Laboratory data

- HfO2 (apparent (Richardson) work function, above 1500 K): work function (experimental) 2.82 eV
- Mo (polycrystal, from I ionization, high temperature): work function (experimental) 4.29 eV
- Nb: work function (experimental) 4.19 eV
- Sr (fcc): work function (experimental) 2.74 eV
- Mo2N: work function (experimental) 5.33 eV
- Pt (before cesium adsorption): work function (experimental) 5.6 eV
- HfC (298 K): work function (experimental) 3.47 eV
- CrB2: work function (experimental) 3.36 eV